Laboratory data

## Fe2O3 (R-3c, hematite, relative to 57Co:Rh; hematite component in archaeological furnace lump, for Fe, 298 K)
Experimental results
isomer shift: 0.258 mm/s

## Sb (against SnO2 (121Sb), for Sb, 80 K)
Experimental results
isomer shift: -11.2 mm/s

## Fe5C2 (χ, against α-Fe; site with largest field, for Fe, 298 K)
Experimental results
isomer shift: 0.23 mm/s

## MgF2 (P42/mnm, rutile, dilute Fe2+ impurity from 57Co decay, absorption sign, relative to Na4Fe(CN)6.10H2O, for Fe, 295 K)
Experimental results
isomer shift: 1.41 mm/s

## BaFe2Se3 (powder, centre shift relative to 57Co in Rh source, for Fe, 298 K)
Experimental results
isomer shift: 0.37 mm/s

## FeWO4 (Fe2+ doublet, relative to Rh matrix, for Fe, 300 K)
Experimental results
isomer shift: 0.97 mm/s

## TeO2 (against 125I/Cu, for Te, 80 K)
Experimental results
isomer shift: 0.91 mm/s

## Sn0.33TaS2 (relative to BaSnO3, for Sn, 300 K)
Experimental results
isomer shift: 3.94 mm/s

## SnF4(ClF3)2 (relative to β-Sn, for Sn)
Experimental results
isomer shift: -3.05 mm/s

## TeO3 (β, 125Te, relative to ZnTe, for Te)
Experimental results
isomer shift: -1.14 mm/s

## Sb2O5 (relative to CaSnO3 source at liquid nitrogen temperature, for Sb, 77 K)
Experimental results
isomer shift: 0.5 mm/s

## TeF4 (against 125mTe in Te metal source, for Te, 82 K)
Experimental results
isomer shift: -0.1 mm/s

## Fe0.785Mn0.215 (polycrystal, ε, relative to α-Fe at 298 K, for Fe, 298 K)
Experimental results
isomer shift: -0.14 mm/s

## SnTe (119Sn, against BaSnO3 at 300 K, for Sn)
Experimental results
isomer shift: 3.441 mm/s

## K2Pt(CN)4Br0.30(H2O)3 (relative to 195Au in Pt metal source at 4.2 K, for Pt, 4.2 K)
Experimental results
isomer shift: -1.68 mm/s

## LaFe4P12 (Im-3, filled skutterudite, relative to Fe, for Fe, 300 K)
Experimental results
isomer shift: 0.05 mm/s

## Fe2O3 (powder, ε, orthorhombic, against metallic iron; Fe3 site, for Fe, 298 K)
Experimental results
isomer shift: 0.35 mm/s

## Fe0.9O (Fe2+, relative to Fe foil, for Fe)
Experimental results
isomer shift: 1.08 mm/s

## Sn3(PO4)2 (relative to SnO2, for Sn)
Experimental results
isomer shift: 3.18 mm/s

## Na2TeO4 (relative to I-125 in Cu source, for Te)
Experimental results
isomer shift: -0.99 mm/s

## BaFe12O19 (powder, M-type hexaferrite, against Fe in Rh; tetrahedral 4f1 site; approximate, for Fe, 293 K)
Experimental results
isomer shift: 0.14 mm/s

## Be3Al2Si6O18 (P6/mcc, powder, beryl (emerald), against alpha-Fe; dilute Fe3+ impurity at Be site, natural Bahia emerald, for Fe, 298 K)
Experimental results
isomer shift: 0.22 mm/s

## SrFe3Cr9O19 (4f2 site, relative to Rh, paramagnetic, for Fe, 295 K)
Experimental results
isomer shift: 0.13 mm/s

## EuSO4 (relative to EuF3, for Eu, 300 K)
Experimental results
isomer shift: -14 mm/s

## Ru(NH3)6Cl2 (relative to Ru metal, for Ru, 4.2 K)
Experimental results
isomer shift: -0.72 mm/s

## MnI2 (against ZnTe, for I, 4.2 K)
Experimental results
isomer shift: 0 mm/s

## Ca3Fe2(SiO4)3 (andradite, against alpha-Fe, octahedral site, for Fe, 298 K)
Experimental results
isomer shift: 0.39 mm/s

## HI (127I, relative to ZnTe, for I)
Experimental results
isomer shift: -0.51 mm/s

## TeI4 (relative to 125I/Cu source, for Te, 80 K)
Experimental results
isomer shift: 1.8 mm/s

## Fe0.948Ni0.052 (kamacite, relative to α-Fe at 295 K; phase in Sikhote-Alin meteorite, for Fe, 295 K)
Experimental results
isomer shift: 0.011 mm/s

## Fe2O3 (amorphous, film, relative to metallic iron; ultra-thin film on graphite, for Fe, 298 K)
Experimental results
isomer shift: 0.35 mm/s

## BaFeSi4O10 (relative to alpha-Fe, for Fe)
Experimental results
isomer shift: 0.756 mm/s